## NdFe12B6 (R-3m, SrNi12B6 type, metastable, impurity phases present, 298 K)
Lab-measured results
unit cell: a = 9.59 Å, c = 7.55 Å

## SnTaS2 (powder)
Lab-measured results
unit cell: a = 3.28 Å

## Na3.02K2.15Mg0.12Ca0.83Al6.38Si29.70O72(H2O)14.33 (powder, clinoptilolite, natural mineral, monoclinic)
Lab-measured results
unit cell: a = 17.24 Å, b = 17.94 Å, c = 7.4 Å

## H3PMo12O40(H2O)13 (powder, triclinic)
Lab-measured results
unit cell: a = 14.1 Å, b = 14.13 Å, c = 13.39 Å

## Ba2Fe0.75Ga0.25MoO6 (polycrystal, double perovskite)
Lab-measured results
unit cell: a = 8.04 Å

## TiO2 (brookite)
Lab-measured results
unit cell: a = 5.45 Å, b = 9.18 Å, c = 5.15 Å

## TiS2 (P-3m1, CdI2 type)
Lab-measured results
unit cell: a = 3.41 Å, c = 5.7 Å

## Be2(OH)BO3 (hambergite)
Lab-measured results
unit cell: a = 9.76 Å, b = 12.2 Å, c = 4.43 Å

## NbSe2 (P63/mmc, 2H)
Lab-measured results
unit cell: a = 3.45 Å, c = 12.54 Å

## CaBi2O4 (powder)
Lab-measured results
unit cell: a = 16.61 Å, b = 11.58 Å, c = 13.99 Å

## Na2RbC60 (powder, fcc)
Lab-measured results
unit cell: a = 14.09 Å

## Bi2Se3 (R-3m, film, Se-deficient film on InP(111), Bi2Se3 target, 298 K)
Lab-measured results
unit cell: c = 28.39 Å

## Ba3CoTi2O9 (P63/mmc, hexagonal BaTiO3 type)
Lab-measured results
unit cell: a = 5.74 Å, c = 14.1 Å

## NaCr(SO4)2 (powder, orthorhombic)
Lab-measured results
unit cell: a = 5.42 Å, b = 12.42 Å, c = 8.56 Å

## LaSb (Fm-3m, rock-salt)
Lab-measured results
unit cell: a = 6.47 Å

## Hf (Im-3m, beta, bcc (A2), contains 2.9 at.% Zr, 2073 K)
Lab-measured results
unit cell: a = 3.62 Å